| formula | melting point [°C], measured |
|---|---|
| K4CdCl6 (incongruent) | 453 |
| NOCl (solid) | -60 |